## MgUO2(SO4)2(H2O)11 (C2/c)
Measured results
density: 2.37 g/cm³

## Y2SiO4Se (orthorhombic, calculated from X-ray cell)
Measured results
density: 5.187 g/cm³

## CrB2 (P6/mmm, C32)
Measured results
density: 5 g/cm³

## CuZn2(AsO4)2 (P-1, stranskiite, measured specific gravity)
Measured results
density: 5.23 g/cm³

## Zn(ClO4)2(H2O)6 (hexagonal)
Measured results
density: 2.252 g/cm³

## Ni3(AsO4)2(H2O)8 (annabergite)
Measured results
density: 3.07 g/cm³

## Gd2(SO4)3 (288 to 298 K)
Measured results
density: 4.14 g/cm³

## MgCO3(H2O)5 (P21/m, lansfordite)
Measured results
density: 1.692 g/cm³

## FeAsS (arsenopyrite, specific gravity, natural mineral)
Measured results
density: 6.21 g/cm³

## CrCl3(H2O)6 (C2/c, [Cr(H2O)4Cl2]Cl·2H2O isomer)
Measured results
density: 1.836 g/cm³

## Cu3Al2 (δ)
Measured results
density: 6.25 g/cm³

## VS
Measured results
density: 4.89 g/cm³

## Nd2Te3 (orthorhombic, 298 K)
Measured results
density: 7 g/cm³

## Ca(ClO3)2(H2O)2 (monoclinic)
Measured results
density: 2.711 g/cm³

## CaMg(CO3)2 (R-3, dolomite, given as specific gravity)
Measured results
density: 2.8 g/cm³

## Ca (293 K)
Measured results
density: 1.55 g/cm³

## Se (metallic)
Measured results
density: 4.7924 g/cm³

## InN (P63mc, wurtzite)
Measured results
density: 6.78 g/cm³

## O (solid, 0 K)
Measured results
density: 1.568 g/cm³

## PmCl3 (hexagonal, 298 K)
Measured results
density: 4.19 g/cm³

## Bi (solid at melting point, 544 K)
Measured results
density: 9.67 g/cm³

## KAlSi3O8 (potassium feldspar, adjusted cell, any structural state)
Measured results
density: 2.562 g/cm³

## Mn2.29Sc1.14S4 (Fd-3m, intermediate between rocksalt and spinel, X-ray density)
Measured results
density: 3.48 g/cm³

## SiO2 (cristobalite)
Measured results
density: 2.36 g/cm³